Reported measurements

## Nb (473 K)
Measured results
Seebeck coefficient: -1.6 μV/K

## Nb5Ge3 (α)
Measured results
Seebeck coefficient: -3.6 μV/K

## InAs0.8P0.2 (polycrystal, n-type, carriers 5e16 to 5e17 per cm3, 613 K)
Measured results
Seebeck coefficient: -325 μV/K

## Y (along c, 200 K)
Measured results
Seebeck coefficient: -3.2 μV/K